- Cu2GeTe3 (298 K): microindentation hardness (measured) 3 GPa
- HfN (cubic, 298 K): microindentation hardness (measured) 18 GPa
- Mo2B5 (load 0.5 N, 298 K): microindentation hardness (measured) 23 GPa
- ZrSi0.96 (film, orthorhombic ZrSi, sputtered at 0.5 Pa, -500 V bias): microindentation hardness (measured) 15 GPa
- ZnSe (F-43m, sphalerite, 50 g load, 298 K): microindentation hardness (measured) 1.4 GPa
- NbB (orthorhombic): microindentation hardness (measured) 22 GPa
- Ga2Te3 (F-43m, sphalerite): microindentation hardness (measured) 2.4 GPa
- V2O5 (load 0.196 N): microindentation hardness (measured) 1.4 GPa
- HoB12 (load 1 N, 298 K): microindentation hardness (measured) 26 GPa
- ZrN (cubic, 298 K): microindentation hardness (measured) 15 GPa